## NaI (Fm-3m, NaCl structure, 295 K)
Experimental results
density: 3.6714 g/cm³

## Sn (grey, cubic, 298 K)
Experimental results
density: 5.8 g/cm³

## CaF2 (77.4 K)
Experimental results
density: 3.2085 g/cm³

## Gd3Sc2Ga3O12 (Nd-doped)
Experimental results
density: 6.439 g/cm³

## Na4Mn5Si10O24(OH)6(H2O)6 (P31m, zakharovite, measured specific gravity)
Experimental results
density: 2.64 g/cm³

## MgFe2O4 (Fd-3m, spinel)
Experimental results
density: 4.518 g/cm³

## Tb (298 K)
Experimental results
density: 8.253 g/cm³

## SiO2 (coesite, specific gravity)
Experimental results
density: 2.93 g/cm³

## CrBr2 (298 K)
Experimental results
density: 4.236 g/cm³

## CuO (monoclinic, 298 K)
Experimental results
density: 6.4 g/cm³

## Na6Mg(SO4)4 (vanthoffite)
Experimental results
density: 2.69 g/cm³

## NaSb (P21/c)
Experimental results
density: 4.03 g/cm³